Q: What core-level binding energy has been measured for CuCo2S4 (carrollite, 2p3/2, for S)?
A: 161.7 eV.

Task: give the experimental result for CsBr (3s1/2, for Br).
Answer: core-level binding energy 254.5 eV

Task: give the experimental result for W (4f5/2, for W).
Answer: core-level binding energy 33.4 eV

Task: give the experimental result for C (Fd-3m, diamond, C 1s, bulk component, relative to Fermi level, for C).
Answer: core-level binding energy 284.7 eV